composition & method & Curie temperature [K] \\
\hline
Mn3O4 (bulk, ferrimagnetic transition) & experiment & 42 \\
CrGeTe3 (film, exfoliated bilayer, not bulk) & experiment & 30 \\